Values from experiment

In the laboratory, MoN shows a bulk modulus of 345 GPa. In the laboratory, Sn (tetragonal, adiabatic, 497 K) shows a bulk modulus of 51.9 GPa. In the laboratory, Ag0.9164In0.0836 (from (C11+2C12)/3) shows a bulk modulus of 98.2 GPa. According to lab measurements, ZnO (P63mc, wurtzite, Voigt average from measured single-crystal stiffnesses) has a bulk modulus of 144 GPa. In the laboratory, MgAl2O4 (Fd-3m, spinel, natural ordered spinel, isothermal, from adiabatic modulus, 943 K) shows a bulk modulus of 185.7 GPa. In the laboratory, Fe3O4 (Fd-3m, magnetite, K' fixed at 4) shows a bulk modulus of 186 GPa. According to lab measurements, Cu0.546Ni0.193Zn0.261 (polycrystal, 298 K) has a bulk modulus of 132 GPa. According to lab measurements, Mg1.84Fe0.16SiO4 (Pnma, olivine, adiabatic, 298 K) has a bulk modulus of 126.7 GPa. In the laboratory, ZrBe13 (Fm-3c, D2_3) shows a bulk modulus of 122 GPa. According to lab measurements, LiF (polycrystal, cubic, isotropic average from single-crystal data, 293 K) has a bulk modulus of 67 GPa. In the laboratory, InSb (F-43m, zincblende) shows a bulk modulus of 46 GPa. According to lab measurements, MgSiO3 (Pnma, bridgmanite, isothermal, K0' = 3.8) has a bulk modulus of 256 GPa. According to lab measurements, Si (Fd-3m, diamond) has a bulk modulus of 97.8 GPa. In the laboratory, Fe2O3 (R-3c, hematite (α), corundum type, data below 3 GPa, pressure derivative fixed at 4, 300 K) shows a bulk modulus of 231 GPa. According to lab measurements, AlPO4 has a bulk modulus of 36 GPa. In the laboratory, Mg2SiO4 (isothermal, 298 K) shows a bulk modulus of 127.3 GPa.